Laboratory data

## CuGaSe2 (I-42d, chalcopyrite, direct)
Experimental results
optical gap: 1.68 eV

## ZnO (P63mc, film, wurtzite, direct, electrodeposited polycrystalline film, annealed, transmittance and reflectance)
Experimental results
optical gap: 3.26 eV

## SnO2 (film, undoped, hydrolysis-deposited)
Experimental results
optical gap: 3.45 eV

## WO3 (powder, diffuse reflectance)
Experimental results
optical gap: 2.59 eV

## Si (amorphous, film, hydrogenated a-Si:H, PECVD at 160 °C)
Experimental results
optical gap: 1.85 eV

## CdS (film, 10 at% Mo-doped, SILAR-grown)
Experimental results
optical gap: 2.47 eV

## TiO2 (P42/mnm, powder, rutile, measured on mixed anatase-rutile powder, Tauc plot)
Experimental results
optical gap: 3.0 eV

## TiO2 (I41/amd, powder, anatase, nitrogen-doped sheets, indirect gap assumed in extrapolation, diffuse reflectance)
Experimental results
optical gap: 3.11 eV